| compound | birefringence, experimental |
|---|---|
| Be3Al2Si6O18 (at 589 nm, beryl, emerald variety) | 0.006 |
| CaTiSiO5 (at 589 nm, titanite) | 0.13 |
| Na2Ca2Al6Si9O30(H2O)8 (at 589 nm, mesolite, gamma minus alpha) | 0.001 |
| Al2SiO5 (at 589 nm, sillimanite (fibrolite)) | 0.02 |